NaF (at 297 nm) | experimental | refractive index 1.3433
Sb2S3 (film, IR) | experimental | refractive index 2.5
Mg2Al2SiO5(OH)4 (at 589 nm, amesite, middle principal value) | experimental | refractive index 1.597
Na2CaFe2As2Mo6O28(H2O)15 (at 589 nm, sodium betpakdalite, greatest principal value) | experimental | refractive index 1.81
CuSO4(H2O)5 (chalcanthite) | experimental | refractive index 1.5
CsGa(SO4)2(H2O)12 (at 589.6 nm, cubic) | experimental | refractive index 1.465
ZnS (at 4000 nm, CVD material, 298 K) | experimental | refractive index 2.252
PbO (litharge, average over directions) | experimental | refractive index 2.61
GaAs (at 826.6 nm) | experimental | refractive index 3.666
Hg(ClO4)2(H2O)6 (at 589 nm, in the basal plane) | experimental | refractive index 1.511
HgS (vermilion) | experimental | refractive index 3
Se (at 690 nm, in the basal plane) | experimental | refractive index 3.3106
SiC (at 589 nm, hexagonal, along c) | experimental | refractive index 2.691
NaKSO4 (at 589 nm, aphthitalite, along c) | experimental | refractive index 1.495
BaTiO3 (ceramic, at 4300 nm, 298 K) | experimental | refractive index 2.4
(NH4)0.635K0.365Al(SO4)2(H2O)12 (at 589 nm) | experimental | refractive index 1.4586